When Eu3O4Br (orthorhombic) is measured, the unit cell is a = 11.986 Å, b = 11.854 Å, c = 4.124 Å.

Researchers measured Bi2WO6 and found that its unit cell is c = 16.43 Å.

Researchers measured Nb0.08Rh0.92 (α Rh solid solution) and found that its unit cell is a = 3.827 Å.

Researchers measured HoRh3B2 (ErIr3B2 type) and found that its unit cell is a = 5.366 Å, b = 9.307 Å, c = 3.1 Å.

Researchers measured LaAl3 (P63/mmc, hexagonal, Mg3Cd type) and found that its unit cell is a = 6.662 Å, c = 4.609 Å.

When TlPdF3 (Pm-3m, perovskite) is measured, the unit cell is a = 4.3 Å.

When NbS2 (P63/mmc, hexagonal P63/mmc) is measured, the unit cell is a = 3.324 Å, c = 11.96 Å.

When CaZrO3 (orthorhombic perovskite) is measured, the unit cell is a = 5.587 Å, b = 5.758 Å, c = 8.008 Å.

When CrI3 (powder, CrCl3 type, hexagonal cell) is measured, the unit cell is a = 6.86 Å, c = 19.88 Å.

When Cd2GeS4 (hexagonal-rhombohedral) is measured, the unit cell is c = 35.1 Å.

Researchers measured SmBr2 (PbCl2 type) and found that its unit cell is a = 9.506 Å, b = 7.997 Å, c = 4.754 Å.

Researchers measured Gd2Co17 (rhombohedral) and found that its unit cell is a = 8.365 Å, c = 12.184 Å.

When Rb4O6 (cubic) is measured, the unit cell is a = 9.3 Å.

Researchers measured Pd (bulk reference pattern) and found that its unit cell is a = 3.89 Å.

Researchers measured Np (powder, α, orthorhombic, Pmcn setting, 298 K) and found that its unit cell is c = 6.661 Å.

When Zn2FeS3 (cubic) is measured, the unit cell is a = 5.415 Å.